Reported measurements

Researchers measured GeO2 (P42/mnm, rutile, to CaCl2 type) and found that its transition pressure is 25 GPa.